Al70.4Pd21.2Mn8.4 (icosahedral quasicrystal) | experimental | Poisson's ratio 0.256
Cd (from measured elastic constants, load along c, along c) | experimental | Poisson's ratio 0.26
Ta (Im-3m, polycrystal, bcc, derived from measured elastic moduli) | experimental | Poisson's ratio 0.35
Au (fully annealed bulk, 300 K) | experimental | Poisson's ratio 0.425
Sm0.91Y0.09S (Fm-3m, NaCl type, along [100]) | experimental | Poisson's ratio 0.038
PbSe (from measured sound speeds, 300 K) | experimental | Poisson's ratio 0.29
Ca5(PO4)3F (fluorapatite, isotropic polycrystal average) | experimental | Poisson's ratio 0.27
Y3Al5O12 (Ia-3d, garnet, Yb-doped) | experimental | Poisson's ratio 0.25